As measured, CaSO4 (Cmcm, at 589 nm, anhydrite, least principal value, 223 K) is found to have a refractive index of 1.5698.

CuCl (F-43m, at 589.6 nm, zincblende, 300 K) was studied experimentally, and its refractive index equals 1.9726.

GaAs (at 413.3 nm) was studied experimentally, and its refractive index equals 4.51.

As measured, SiO2 (amorphous, film, CVD from SiCl2H2+N2O at 900 C, contains chlorine) is found to have a refractive index of 1.46.

As measured, Ge (Fd-3m, at 1870 nm, diamond, near band-gap wavelength) is found to have a refractive index of 4.

As measured, ZnO (at 3390 nm, hexagonal, along c) is found to have a refractive index of 1.916.

As measured, Mn4AsO4(OH)5 (at 589 nm, middle principal value) is found to have a refractive index of 1.751.

Li2SO4(H2O) (at 365 nm, least principal value, 298 K) was studied experimentally, and its refractive index equals 1.4771.